Laboratory data

TiO2 (P42/mnm, at 266 nm, rutile, bulk, along c, 298 K) was studied experimentally, and its refractive index equals 2.5.
As measured, C (diamond, visible) is found to have a refractive index of 2.419.
As measured, CaFeSi2O6 (C2/c, at 589 nm, hedenbergite, synthetic, least principal value) is found to have a refractive index of 1.73.
As measured, MnSO4(H2O)4 (at 589 nm, anisotropic crystal) is found to have a refractive index of 1.518.
As measured, Si3N4 (amorphous, film, at 632.8 nm, deposited at 50-400 C, contains hydrogen (N-H 8-10%)) is found to have a refractive index of 1.85.
Si (infrared, beyond absorption edge at 1.1 um) was studied experimentally, and its refractive index equals 3.5.
As measured, CuAl(SO4)2Cl(H2O)14 (at 589 nm, aubertite, middle principal value) is found to have a refractive index of 1.482.
Mg2Al4Si5O18 (cordierite) was studied experimentally, and its refractive index equals 1.5.
Na4UO2(CO3)3 (at 589 nm, least principal value) was studied experimentally, and its refractive index equals 1.531.
LiNbO3 (at 435.84 nm, grown from congruent melt, Li/Nb = 0.946, along c, 293 K) was studied experimentally, and its refractive index equals 2.2928.
MgAl(SO4)2F(H2O)18 (at 589 nm, wilcoxite, middle principal value) was studied experimentally, and its refractive index equals 1.436.
Al2O3 (R-3c, at 500 nm, sapphire, along c, 298 K) was studied experimentally, and its refractive index equals 1.766.
ZrSiO4 (at 589 nm, zircon, 293 K) was studied experimentally, and its refractive index equals 1.923.
As measured, ZnSe (at 587.6 nm, CVD material) is found to have a refractive index of 2.59.
As measured, Tm2O3 is found to have a refractive index of 1.95.
As measured, CaCO3 (at 200 nm, hexagonal, along c, 298 K) is found to have a refractive index of 1.5765.
As measured, Bi12SiO20 (I23, cubic) is found to have a refractive index of 2.55.
BaTiO3 (at 546 nm, tetragonal (4mm), in the basal plane) was studied experimentally, and its refractive index equals 2.44.
As measured, NaPO3 (at 589 nm, greatest principal value) is found to have a refractive index of 1.486.
As measured, NH4CoPO4(H2O)6 (at 589 nm, greatest principal value) is found to have a refractive index of 1.535.
As measured, MgF2 (at 560 nm, greatest principal value) is found to have a refractive index of 1.39.
As measured, AlO(OH) (at 589 nm, boehmite, anisotropic crystal) is found to have a refractive index of 1.65.
As measured, LiF (at the F-centre absorption band maximum) is found to have a refractive index of 1.42.
As measured, CdTe is found to have a refractive index of 2.82.